Experimental results

- MoSi2 (tetragonal): thermal conductivity (experimental) 49 W/(m K)